Experimental results

| formula | formation enthalpy [kcal/mol], experimental |
|---|---|
| AgCl | -30 |
| FeO (298 K) | -66 |
| Co2Si (Pnma, Co2Si type, orthorhombic) | -28 |
| NiF2 (298 K) | -158 |
| HfB2 (298 K) | -86 |
| CaHfO3 (298 K) | -433 |
| AlBr3(NH3)6 (298 K) | -343 |
| V5Si3 (tetragonal, 298 K) | -115 |
| CaCl2(CaO)3 (298 K) | -654 |
| PuO2 (298 K) | -252 |
| CsCl (Pm-3m, CsCl type, 298 K) | -106 |
| SiO2 (quartz, 298 K) | -216 |
| Mg2SiO4 (forsterite, 298 K) | -520 |
| ZnO (P63mc, wurtzite, 298 K) | -84 |
| B (amorphous, 298 K) | 1 |
| ZnWO4 (sanmartinite, 298 K) | -295 |
| LaBi (Fm-3m, NaCl type) | -53 |
| KI | -80 |
| LaN (298 K) | -71 |
| Cu2S (crystalline, from alpha sulfur) | -19 |
| CaSO4(H2O)0.5 (β (micro), 298 K) | -376 |
| BeS (F-43m, zincblende, 298.15 K) | -56 |
| ThOI2 (298 K) | -228 |
| K2SO3 (298 K) | -272 |